Ho (along c, 150 K) by measurement -> thermal conductivity 18 W/(m K)
Mg2Ge (230 K) by measurement -> thermal conductivity 13 W/(m K)